Laboratory data

compound, source, core-level binding energy [eV]
"KCa2Nb3O10 (powder, 3d5/2, C 1s reference at 285 eV, for Nb)", measured, 206.8
"PbZr0.52Ti0.48O3 (film, 2p1/2, sputtered film surface, nominal target composition, for Ti)", measured, 464.3
"NaI (4p, for I)", measured, 123.3